formula & method & standard entropy [J/(mol K)] \\
\hline
CaB4O7 (298 K) & experiment & 134.7 \\
ZnO (298.15 K) & experiment & 43.93 \\
LiBr (298 K) & experiment & 74.3 \\
As (rhomb, 298 K) & experiment & 35.69 \\
CuO (C2/c, tenorite, 298 K) & experiment & 42.63 \\
Hg2Cl2 (298 K) & experiment & 192.5 \\
Sb (298 K) & experiment & 45.7 \\
S (α, 298.15 K) & experiment & 32.056 \\
Mg2Si (cubic, 298 K) & experiment & 82 \\
AlF3 (hexagonal, 298 K) & experiment & 66.4 \\
B (amorphous, 298 K) & experiment & 6.544 \\
Ag8Tl2Te5 (298 K) & experiment & 784.1 \\
TiB (298 K) & experiment & 30 \\
GaP (298 K) & experiment & 53.2 \\
SrB4O7 (orthorhombic, 298 K) & experiment & 144.3 \\
AgI (298 K) & experiment & 115.6 \\
FeO(OH) (goethite) & experiment & 59.2 \\
PH4I (298 K) & experiment & 122.8 \\
Bi2Se3 (rhombohedral, 298 K) & experiment & 239.7 \\
ZrBr4 (298 K) & experiment & 225 \\
Si (Fd-3m, diamond) & experiment & 18.9 \\
Cr (298 K) & experiment & 23.5 \\
NaAlH4 (298.15 K) & experiment & 124 \\
Al(OH)3 (P21/c, gibbsite, 298 K) & experiment & 68.44 \\